- Al (773 K): thermal conductivity (measured) 221 W/(m K)
- Sn0.98Se (polycrystal, total, spark plasma sintered macro-sized plates, 823 K): thermal conductivity (measured) 0.42 W/(m K)
- SiO2 (α-quartz, along a, 300 K): thermal conductivity (measured) 6.2 W/(m K)
- Tc (300 K): thermal conductivity (measured) 50.6 W/(m K)
- Pd (100 K): thermal conductivity (measured) 80 W/(m K)
- C (Fd-3m, diamond, isotopically pure 12C, 104 K): thermal conductivity (measured) 41000 W/(m K)
- Zr (298 K): thermal conductivity (measured) 21.1 W/(m K)
- SiO2 (amorphous, fused quartz, 300 K): thermal conductivity (measured) 1.38 W/(m K)
- Mg2SiO4 (ceramic, forsterite): thermal conductivity (measured) 3.3 W/(m K)
- MgAl2O4 (Fd-3m, ceramic, spinel, 373 K): thermal conductivity (measured) 17 W/(m K)
- W (polycrystal, 273 K): thermal conductivity (measured) 182 W/(m K)
- Al0.99447Mn0.00553 (at solidus, along solidification direction, 932 K): thermal conductivity (measured) 215 W/(m K)